| compound | unit cell, experimental |
|---|---|
| Ca(La0.5Ta0.5)O3 (monoclinic) | a = 4.07 Å, b = 4.07 Å, c = 4.07 Å |
| Ni49.6Mn21.9Ga28.5 (298 K) | a = 5.84 Å |
| MgH2 (P42/mnm, α, rutile) | a = 4.501 Å, c = 3.01 Å |
| Ni3Ta (polycrystal, monoclinic, phase within multiphase Ni-Al-Ta alloy, dissolves about 2-3 at.% Al) | c = 25.309 Å |
| Si (99.9% purity) | a = 5.431 Å |
| CoBr2 (P-3m1, CdI2 type) | c = 6.132 Å |
| Na4Ge2S6(H2O)14 (triclinic) | a = 9.978 Å, b = 7.02 Å, c = 9.601 Å |
| Ni3Al (gamma', fcc) | a = 3.56 Å |
| KNbO3 (cubic) | a = 4.023 Å |
| Se (hexagonal A8, 298 K) | a = 4.366 Å, c = 4.959 Å |
| Mg3BPO7 (α (orthorhombic)) | b = 4.886 Å |
| Na2Mg3Fe2Si8O22(OH)2 (magnesio-riebeckite) | b = 17.909 Å |
| InAlCdO4 (R-3m, (1,1)-type) | a = 3.32 Å |
| NaN3 (α, monoclinic, 292 K) | a = 6.21 Å, b = 3.66 Å, c = 5.32 Å |
| Fe (Fm-3m, fcc, 1223 K) | a = 3.656 Å |
| CaC2O4(H2O) (whewellite, low-temperature derivative structure, 293 K) | a = 9.976 Å, b = 14.588 Å, c = 6.291 Å |
| B (powder, tetragonal boron-I) | a = 8.8 Å, c = 5.05 Å |
| K2Pt(CN)4Br0.3(H2O)3 | a = 9.87 Å |
| NpPt (CrB type) | a = 3.782 Å, b = 10.743 Å, c = 4.378 Å |
| Na2Sr2Al2PO4F9 (bøggildite) | a = 5.24 Å, b = 10.48 Å |
| Ga2GeO5 | a = 8.11 Å, b = 8.27 Å, c = 5.8 Å |
| Cu0.6Co0.4Fe1.4Al0.6O4 (Fd-3m, polycrystal, spinel, 298 K) | a = 8.31 Å |
| Ca (fcc) | a = 5.588 Å |
| Mg (P63/mmc, hcp, average of several determinations, 298 K) | a = 3.209 Å, c = 5.211 Å |
| MgSO4(H2O)7 (orthorhombic) | a = 11.91 Å, b = 12.02 Å, c = 6.87 Å |
| AgErS2 (Fm-3m, cubic NaCl type) | a = 5.512 Å |
| MoC (Fm-3m, NaCl type) | a = 4.282 Å |
| NdCo3Ga2 (HoNi2.6Ga2.4 type) | a = 8.862 Å, c = 4.105 Å |
| ZrO2 (monoclinic) | a = 5.15 Å, b = 5.21 Å, c = 5.32 Å |
| Cr2S3 (P-31c, hexagonal, Cr5S6-related) | c = 11.171 Å |
| La0.5Ca0.5Mn0.7Fe0.3O3 (powder, orthorhombic perovskite) | a = 5.43 Å, b = 7.69 Å, c = 5.43 Å |
| BiPO4 (monoclinic) | a = 6.74 Å, b = 6.95 Å, c = 6.41 Å |